## Ca2.93Al1.97(OH)9.44(SiO4)0.64 (Ia-3d, katoite)
Experimental results
unit cell: a = 12.38 Å